Values from experiment

Task: give the experimental result for Pr0.65Sr0.33Ca0.02MnO3 (Pnma, polycrystal, orthorhombic perovskite).
Answer: Curie temperature 273 K

Q: What Curie temperature has been measured for MnV2O4?
A: 56 K.

Task: give the experimental result for La0.7Ca0.15Sr0.15MnO3.
Answer: Curie temperature 336 K

Q: What Curie temperature has been measured for GdCo5 (P6/mmm, CaCu5 type)?
A: 1010 K.

Task: give the experimental result for Ga0.915Mn0.085As (film, annealed 15 nm epilayer, approximate value, x about 0.085).
Answer: Curie temperature 150 K

Task: give the experimental result for (NH4)2CuBr4(H2O)2 (tetragonal).
Answer: Curie temperature 1.7 K

Task: give the experimental result for Ho3Fe5O12 (garnet).
Answer: Curie temperature 567 K

Q: What Curie temperature has been measured for FeCr2S4?
A: 160 K.

Q: What Curie temperature has been measured for Co (face-centred cubic)?
A: 1390 K.

Task: give the experimental result for NiFe2O4 (spinel).
Answer: Curie temperature 870 K

Q: What Curie temperature has been measured for CrBe12 (approximate)?
A: 50 K.

Task: give the experimental result for Fe50Co48V2.
Answer: Curie temperature 1250 K